Values from experiment

formula & method & heat capacity [J/(mol K)] \\
\hline
SnS2 (298.15 K) & experiment & 70 \\
SiO2 (P42/mnm, stishovite, 298 K) & experiment & 43 \\
ZrC (298.15 K) & experiment & 38 \\
B (β, 298.15 K) & experiment & 11 \\
SiC (300 K) & experiment & 27 \\
Si (listed as n-Si, 300 K) & experiment & 20 \\
VCl2 (298 K) & experiment & 72 \\
ZnS (298 K) & experiment & 45 \\
MgSiO3 (orthoenstatite, 298 K) & experiment & 82 \\
Sr (Fm-3m, fcc) & experiment & 25 \\
Mg (hcp, 293 K) & experiment & 25 \\
MnFe2O4 (300 K) & experiment & 150 \\
Al2O3 (sapphire, 310 K) & experiment & 74 \\
Tb (300.27 K) & experiment & 29 \\
PbI2 & experiment & 82 \\
Na2O2 (94.0% pure sample, corrected for impurities, 298.16 K) & experiment & 89 \\
FeSi2 (298 K) & experiment & 64 \\
Rb (293 K) & experiment & 31 \\
Li (mean over 0-100 C, 273 to 373 K) & experiment & 24 \\
Cr (298 K) & experiment & 24 \\
MgO (periclase) & experiment & 37 \\
Al (99.75% purity, 293 K) & experiment & 24 \\
MoC (298.15 K) & experiment & 31 \\
ThO2 (293 K) & experiment & 61 \\